compound, source, density [g/cm³]
NaAlSiO4 (nepheline), measured, 2.6
"Ce2O3 (powder, given as specific gravity)", measured, 7